Laboratory data

| compound | superconducting temperature [K], lab-measured |
|---|---|
| Os0.55V0.45 (Pm-3n, A15) | 5.04 |
| Zr0.05Nb0.05Mo0.3Re0.3Ru0.3 (I-43m, α-Mn type) | 5.5 |
| SrTiO3 (chemically doped bulk, maximum over doping) | 0.4 |
| Pb3Na (cubic, compound has a homogeneity range) | 5.62 |
| Bi2Pt | 0.155 |
| DyBa2Cu3O7 | 91.4 |
| BiSr2CaCu2O7 (Bi-1212, highest reported, optimized doping, nominal oxygen content) | 102 |
| NbS2 | 6.163 |
| YBa2Cu3O7 (ceramic, intragrain, oxygenated at 1 bar, oxygen content 7-delta above 6.8) | 92 |
| TiN | 5.5 |
| Ti0.6901Nb0.2196Mo0.0903 (annealed 1050 C and water quenched) | 6.49 |
| Ca10(Ir4As8)(Fe2As2)5 | 16 |
| SmFeAsO0.85 (approximate value) | 55 |
| BaSn5 (P6/mmm, hP6-BaSn5 type) | 4.4 |
| Y3Co | 0.34 |
| Sn (β) | 3.72 |